Q: What resistivity has been measured for Sb (along c)?
A: 36 μΩ cm.

Task: give the experimental result for Na (ideally pure element, intrinsic part, 200 K).
Answer: resistivity 2.88 μΩ cm

Q: What resistivity has been measured for Pb (fcc, 293 K)?
A: 20.643 μΩ cm.

Task: give the experimental result for W (Im-3m, α (bcc, A2), 273 K).
Answer: resistivity 4.82 μΩ cm

Task: give the experimental result for Ni0.790Fe0.187Mo0.023 (78.5% Ni, 3.8% Mo, furnace cooled).
Answer: resistivity 55 μΩ cm

Task: give the experimental result for Ag (ideally pure, 80 K).
Answer: resistivity 0.29 μΩ cm

Q: What resistivity has been measured for Cu3Sn (orthorhombic ε)?
A: 8.8 μΩ cm.

Q: What resistivity has been measured for Cu (473 K)?
A: 2.9 μΩ cm.

Q: What resistivity has been measured for In (tetragonal, given as conductivity)?
A: 9.01 μΩ cm.

Task: give the experimental result for Np (293 K).
Answer: resistivity 118 μΩ cm

Q: What resistivity has been measured for Au0.0055Ag0.9945 (1 wt% Au, 300 K)?
A: 1.84 μΩ cm.

Task: give the experimental result for Fe (commercial ingot iron, 298 K).
Answer: resistivity 9.35 μΩ cm

Q: What resistivity has been measured for Na (298 K)?
A: 4.98 μΩ cm.

Task: give the experimental result for Pb (commercial purity, typical value, 298 K).
Answer: resistivity 21 μΩ cm

Q: What resistivity has been measured for Ni0.780Cr0.220 (nominal composition, converted from wt%)?
A: 112.2 μΩ cm.

Q: What resistivity has been measured for Fe (99.99% purity)?
A: 9.71 μΩ cm.